Laboratory data

As measured, TbB2 (hexagonal) is found to have a unit cell of a = 3.28 Å, c = 3.86 Å.

As measured, ZnS (P63mc, wurtzite) is found to have a unit cell of a = 3.84 Å, c = 6.28 Å.

As measured, Al57Ti22V21 (P4/mmm, polycrystal, L1_0) is found to have a unit cell of a = 3.91 Å, c = 4.05 Å.

As measured, La0.35Pr0.35Ca0.3MnO3 (film, tetragonally distorted perovskite, perovskite subcell (c/2), strained 60 nm film on SrTiO3) is found to have a unit cell of c = 3.82 Å.

As measured, ErIr4B4 (P42/nmc, CeCo4B4 type) is found to have a unit cell of a = 5.41 Å, c = 7.28 Å.

NH4ScF4 (TlAlF4-related) was studied experimentally, and its unit cell equals a = 4.06 Å, c = 6.67 Å.

As measured, HgBa2CuO4 (P4/mmm, Hg-1201) is found to have a unit cell of c = 9.51 Å.

As measured, Fe3S4 (R-3m, trigonal R-3m) is found to have a unit cell of a = 3.47 Å, c = 34.51 Å.

As measured, TiFeSi (hexagonal) is found to have a unit cell of a = 6.24 Å, c = 6.96 Å.

Na13Ca2Ce(Si4O12)(PO4)4 (phosinaite-(Ce)) was studied experimentally, and its unit cell equals a = 12.3 Å, b = 14.66 Å, c = 7.25 Å.

Mn (complex cubic) was studied experimentally, and its unit cell equals a = 8.91 Å.

K0.25V2O5 was studied experimentally, and its unit cell equals a = 10.12 Å, b = 3.62 Å, c = 15.65 Å.

UAl2 (Fd-3m, MgCu2 type (C15)) was studied experimentally, and its unit cell equals a = 7.76 Å.

As measured, Br2 is found to have a unit cell of a = 6.74 Å, b = 4.55 Å, c = 8.76 Å.

As measured, Mn0.985CoGe1.015 (powder, TiNiSi type, 298 K) is found to have a unit cell of a = 5.94 Å, b = 3.82 Å, c = 7.04 Å.

As measured, La0.8Ca0.2MnO3 (polycrystal, orthorhombic perovskite, sol-gel, sintered at 600 C for 5 h, crystallite size 14.9 nm) is found to have a unit cell of a = 5.46 Å, b = 7.73 Å, c = 5.46 Å.